Values from experiment

## AlAs (0 K)
Measured results
spin-orbit splitting of the valence band: 0.28 eV

## Ga0.5In0.5As
Measured results
spin-orbit splitting of the valence band: 0.33 eV

## CuCl
Measured results
spin-orbit splitting of the valence band: -0.049 eV

## ZnTe (F-43m, zincblende)
Measured results
spin-orbit splitting of the valence band: 0.97 eV